Values from experiment

## BaTiO3 (at 1064 nm, tetragonal 4mm, d33)
Measured results
second-harmonic coefficient: 6.8 pm/V

## LiB3O5 (at 1064 nm, d33)
Measured results
second-harmonic coefficient: 0.05 pm/V

## Te (d11)
Measured results
second-harmonic coefficient: 649 pm/V

## KH2PO4 (at 1000 nm, d14)
Measured results
second-harmonic coefficient: 0.49 pm/V

## AgGaSe2 (d36)
Measured results
second-harmonic coefficient: 34 pm/V

## AgGaS2 (at 10600 nm, d36)
Measured results
second-harmonic coefficient: 11 pm/V

## BaMgF4 (at 1064 nm, d24)
Measured results
second-harmonic coefficient: 0.023 pm/V

## LaBGeO5 (at 1064 nm, d11)
Measured results
second-harmonic coefficient: 0.46 pm/V

## KNbO3 (at 1064.2 nm, d33)
Measured results
second-harmonic coefficient: -21 pm/V

## LiInS2 (at 10600 nm, d33, relative to GaAs d14)
Measured results
second-harmonic coefficient: 16 pm/V

## LiIO3 (at 1064 nm, d33)
Measured results
second-harmonic coefficient: 4.6 pm/V

## NH4H2PO4 (at 1058.2 nm, tetragonal, d14)
Measured results
second-harmonic coefficient: 0.55 pm/V

## CuGaS2 (at 10600 nm, d36)
Measured results
second-harmonic coefficient: 9 pm/V

## ZnGeP2 (d14)
Measured results
second-harmonic coefficient: 69 pm/V

## KNbO3 (at 1313 nm, d32, absolute measurement)
Measured results
second-harmonic coefficient: 9.2 pm/V

## KNbO3 (d24)
Measured results
second-harmonic coefficient: -13 pm/V

## NH4H2PO4 (at 694.3 nm, chi(2)zxy, equal to 2 d36)
Measured results
second-harmonic coefficient: 0.97 pm/V